Lu (P63/mmc, hcp, 298 K) | lab-measured | resistivity 59 μΩ cm
Ti (polycrystal, 78.2 K) | lab-measured | resistivity 4.6 μΩ cm
CoSi2 (film, depends strongly on preparation) | lab-measured | resistivity 10 μΩ cm
W0.97Re0.03 | lab-measured | resistivity 9.14 μΩ cm
Mg (close-packed hexagonal, 293 K) | lab-measured | resistivity 4.46 μΩ cm
Pt0.936Ni0.064 (2% Ni taken as weight percent, 293 K) | lab-measured | resistivity 15 μΩ cm
Cu (film, remote-plasma CVD film) | lab-measured | resistivity 2 μΩ cm
Be (annealed, commercially pure, 293.15 K) | lab-measured | resistivity 4 μΩ cm
Cu0.228Pd0.772 (polycrystal, 400 K) | lab-measured | resistivity 39.35 μΩ cm
Ce (273 K) | lab-measured | resistivity 70 μΩ cm
Pd (annealed, 293 K) | lab-measured | resistivity 10.8 μΩ cm
Mg (293 K) | lab-measured | resistivity 4.29 μΩ cm
In (residual resistivity subtracted, 295 K) | lab-measured | resistivity 8.75 μΩ cm
Fe (conductivity, rounded to integer) | lab-measured | resistivity 10 μΩ cm
Mo (conductivity, rounded to integer) | lab-measured | resistivity 5.26 μΩ cm
La1.7Sr0.3CuO4 (overdoped, not superconducting, low-temperature value, along c) | lab-measured | resistivity 2000 μΩ cm
Ni0.667Fe0.313W0.020 (composition converted from weight percent, balance Fe) | lab-measured | resistivity 51 μΩ cm
Ag (conductivity, electrolytic, 273 K) | lab-measured | resistivity 1.468 μΩ cm
Au (bulk, 298 K) | lab-measured | resistivity 2.4 μΩ cm
Au (100 K) | lab-measured | resistivity 0.6502 μΩ cm
K (bcc, 293 K) | lab-measured | resistivity 7.6 μΩ cm
Pt0.65Ir0.35 (fcc solid solution, approximate value, depends on heat treatment, 293 K) | lab-measured | resistivity 36 μΩ cm
Fe (99.9+% purity, 298 K) | lab-measured | resistivity 9.71 μΩ cm
In (conductivity, 298 K) | lab-measured | resistivity 8 μΩ cm
Ta (bulk) | lab-measured | resistivity 12.4 μΩ cm
Pb (average value) | lab-measured | resistivity 21.9 μΩ cm
Pb (ideally pure element, intrinsic part, 295 K) | lab-measured | resistivity 21 μΩ cm
Au (film, electroplated coating) | lab-measured | resistivity 2.4 μΩ cm
Zn (573 K) | lab-measured | resistivity 13.25 μΩ cm
Cu | lab-measured | resistivity 1.66 μΩ cm
UBe13 (polycrystal, low-temperature Kondo-lattice maximum, approximate, 2.5 K) | lab-measured | resistivity 250 μΩ cm
Cu (200 K) | lab-measured | resistivity 1.046 μΩ cm